Values from experiment

formula	band gap (lab-measured) [eV]
GaP (zincblende, indirect, 300 K)	2.25
CrO3	2.0
Bi2Te3 (indirect, 298 K)	0.15
K2CsSb (cubic, p-type)	1.0
CdTe (77 K)	1.59
Mg2Sn (Fm-3m, antifluorite)	0.32
In0.47Ga0.53As	0.75
Ga2O3 (native surface oxide on Ga)	4.8
BeTe	3.0
InSb (F-43m, zincblende)	0.24
Cs0.8Sn4.3Bi10.6Se21	0.52
MoTe2 (layer-type structure)	1.0
SiC (21R, indirect, exciton energy gap (exciton binding energy not added), 4 K)	2.85
GaAs (polycrystal, direct, n-type, extrapolated to 0 K, optical absorption, 0 K)	1.52
PbSe (Fm-3m, rock-salt, direct, 4 K)	0.17
GaAs (direct, approximate)	1.43
In0.52Al0.48As (film, low temperature, lattice-matched to InP, photoreflectance and photoluminescence)	1.54
Pb0.992Eu0.008Se (film, liquid-helium temperature, from magneto-optical band parameters)	0.22
Al23O27N5 (Fd-3m, spinel)	6.2
GaAs ((110) face, n-type, tunneling gap at clean surface region, scanning tunneling spectroscopy)	1.5
ZnS (F-43m, zinc blende, direct, E0 reflectivity peak energy, reflectivity, 298 K)	3.76
Si (film, apparent gap, heavily B-doped p+, about 1e20 cm-3, narrowed by doping, base current Arrhenius plot)	1.03
CsGeI3	1.6
SiC (one of two polymorphs, 298 K)	2.86
SiC (α, approximate value)	3.0
Ga2O3 (β, approximate)	4.8
Mg2Si (from conductivity slope or optical absorption edge, not stated which, 298 K)	0.7
C (diamond, indirect, CVD diamond, EELS)	5.5
Al0.72Ga0.28N (film, direct, extrapolated from squared intensity onset, EELS)	5.05
P (Cmce, black phosphorus, orthorhombic, direct, approximate)	0.34
Co2.52Al0.18Fe0.3O4 (Fd-3m, film, spinel, p-type, nominal composition)	1.5
WO3 (normal WO3 without facet control)	2.85